Experimental results

According to lab measurements, W (Im-3m, bcc, 300 K) has an elastic constant C44 of 161 GPa. According to lab measurements, Y (75 K) has an elastic constant C44 of 27 GPa. In the laboratory, TiN (film, cubic, epitaxial single-crystal film on MgO(001)) shows an elastic constant C44 of 163 GPa. In the laboratory, Ru (hcp) shows an elastic constant C44 of 181 GPa. According to lab measurements, ZnSe (F-43m, zincblende, 298 K) has an elastic constant C44 of 40 GPa. According to lab measurements, NH4Br (solid, 240 K) has an elastic constant C44 of 8 GPa. According to lab measurements, Al2O3 (R-3c, corundum, 298 K) has an elastic constant C44 of 145 GPa. According to lab measurements, Na (300 K) has an elastic constant C44 of 4.2 GPa. In the laboratory, AsF5C16 (stage 2) shows an elastic constant C44 of 1.9 GPa. In the laboratory, ZrC (Fm-3m, rock salt (B1)) shows an elastic constant C44 of 160 GPa. According to lab measurements, MgAl2O4 (spinel, 298 K) has an elastic constant C44 of 158 GPa. According to lab measurements, SiO2 (quartz (trigonal), 298 K) has an elastic constant C44 of 58 GPa. In the laboratory, Zr (P63/mmc, hcp, 1073 K) shows an elastic constant C44 of 22 GPa. According to lab measurements, Ge (cubic) has an elastic constant C44 of 67 GPa. According to lab measurements, SmAlO3 (orthorhombic perovskite, orthorhombic axes, Pbnm setting) has an elastic constant C44 of 152 GPa. According to lab measurements, Zn (P63/mmc, hcp, 295 K) has an elastic constant C44 of 39 GPa.